Laboratory data

According to lab measurements, B3O3H3 (boroxin, 298 K) has a standard entropy of 167 J/(mol K).
According to lab measurements, KMg3AlSi3O10(OH)2 (phlogopite, ordered, 298.15 K) has a standard entropy of 315.9 J/(mol K).
According to lab measurements, Mg (298 K) has a standard entropy of 32.55 J/(mol K).
In the laboratory, FeCl3 (298.15 K) shows a standard entropy of 142.3 J/(mol K).
According to lab measurements, Ca2SiO4 (orthorhombic) has a standard entropy of 120 J/(mol K).
According to lab measurements, Fe2SiO4 (fayalite, 298 K) has a standard entropy of 148.1 J/(mol K).
According to lab measurements, ICl3 (298 K) has a standard entropy of 172.1 J/(mol K).
According to lab measurements, CaMgSiO4 (monticellite, 298 K) has a standard entropy of 109.6 J/(mol K).
According to lab measurements, AuI (298 K) has a standard entropy of 119 J/(mol K).
According to lab measurements, Hg2SO4 (monoclinic, 298 K) has a standard entropy of 200.7 J/(mol K).
In the laboratory, KNO3 (rhomb, 298 K) shows a standard entropy of 132.8 J/(mol K).
According to lab measurements, NiCl2 (298 K) has a standard entropy of 97.4 J/(mol K).
According to lab measurements, FeS2 (298 K) has a standard entropy of 53.14 J/(mol K).
According to lab measurements, Ca10(PO4)6(OH)2 (apatite, 298 K) has a standard entropy of 781 J/(mol K).
According to lab measurements, CaAl4O7 (298 K) has a standard entropy of 177.82 J/(mol K).
In the laboratory, Sr(NO3)2 (cubic) shows a standard entropy of 195 J/(mol K).